| composition | ordered moment [μB], lab-measured |
|---|---|
| CeMnSi2 (Cmcm, TbFeSi2 type, for Ce) | 0.23 |
| URu2Si2 (I4/mmm, ThCr2Si2 type, for U, along c) | 0.04 |
| DyBi (Fm-3m, for Dy, 4.2 K) | 8.7 |
| DyFe3(BO3)4 (low temperature, for Dy) | 6.4 |
| Er2Fe3Si5 (P4/mnc, Sc2Fe3Si5 type, for Er, 1.83 K) | 8.2 |
| MnNiGe (Pnma, TiNiSi type, for Mn) | 2.8 |
| Nd (P63/mmc, α-dcph, for Nd) | 1.8 |
| ErBa2Cu3O7 (rare-earth sublattice, ordered state, for Er) | 4.9 |
| USb2 (P4/nmm, ZrSiS type, for U) | 1.9 |
| Mn (I-43m, α (A12), 24g1 site, for Mn) | 0.5 |
| DyBa2Cu3O7 (rare-earth sublattice, ordered state, for Dy, along c) | 7.2 |
| NiS (antiferromagnetic phase, absolute moment, for Ni) | 1.7 |
| Nd2Fe12Si2B (P42/mnm, 4c site, for Fe, 2 K) | 1.9 |
| CsCrI3 (Pbcn, β, for Cr, 1.2 K) | 3.2 |
| Mn0.56Zn0.44 (β1, CsCl type, canted, total Mn moment, for Mn) | 2.7 |
| Fe2TeO6 (P42/mnm, trirutile, for Fe, along c, 4.2 K) | 4.2 |
| CoPt3 (Pm-3m, Cu3Au type, atomically ordered, for Co) | 1.6 |
| FeMnAs (for Fe) | 0.2 |
| DyNi2B2C (for Dy, 1.7 K) | 8.5 |
| Cr5S6 (P-31c, Cr III site, for Cr, 4.2 K) | 2.8 |
| YCoFe3B (2c site, for Fe, 300 K) | 2.1 |
| YBaCo4O7 (Pna21, orthorhombic Pbn2_1, Co in kagome layers, for Co, 2 K) | 2.2 |
| TbRu2Si2 (for Tb) | 8.8 |
| Fe2NiSe4 (C2/m, powder, Cr3S4 type, Fe in 2(c) sites, for Fe, 4.2 K) | 1.9 |